Band-gap energy
- Na₂KSb: 1.0 eV
- NaIn₅S₈: 2.4 eV